BaTiO3 (filler, printed as specific gravity) | measured | density 6.1 g/cm³